Values from experiment

In the laboratory, Si (donor, for Sb, 298 K) shows a defect level below the conduction band of 0.04 eV.
According to lab measurements, Si (donor, optical transition Fe2 0 to Fe2+, for Fe2 pair) has a defect level below the conduction band of 0.67 eV.
According to lab measurements, SiC (P63mc, 6H, donor, hexagonal site, approximate, P-implanted epilayer, for P) has a defect level below the conduction band of 0.08 eV.
According to lab measurements, GaN (deep Si-associated trap, not the shallow donor, for Si) has a defect level below the conduction band of 0.59 eV.
According to lab measurements, Si (electron trap, quenched, for Pt) has a defect level below the conduction band of 0.3 eV.
According to lab measurements, GaN (N-vacancy-related, compatible with extended defects, for N vacancy) has a defect level below the conduction band of 0.25 eV.
According to lab measurements, Si (donor, deeper level, annealed around 450 C, for oxygen-related thermal donor) has a defect level below the conduction band of 0.13 eV.
In the laboratory, Ge (for Pd) shows a defect level below the conduction band of 0.42 eV.
In the laboratory, Si (-/2- transition, one H atom, hydrogenated p-type Si, for AgH complex) shows a defect level below the conduction band of 0.09 eV.
According to lab measurements, GaAs (shallow donor, Ga site, for Sn) has a defect level below the conduction band of 0.006 eV.
According to lab measurements, Si (donor, shallower of two charge states, originally assigned to isolated S, for S pair) has a defect level below the conduction band of 0.18 eV.
According to lab measurements, Si (for Sb) has a defect level below the conduction band of 0.039 eV.
According to lab measurements, Si (acceptor, 0/- transition, for interstitial B) has a defect level below the conduction band of 0.45 eV.
In the laboratory, Si (for Ag-Ag pair) shows a defect level below the conduction band of 0.28 eV.
In the laboratory, Si (donor, substitutional, ionization energy, for P) shows a defect level below the conduction band of 0.045 eV.
In the laboratory, Si (acceptor, V2(-/0), alpha-irradiated n-type, after vacancy-phosphorus pairs annealed out, for divacancy) shows a defect level below the conduction band of 0.42 eV.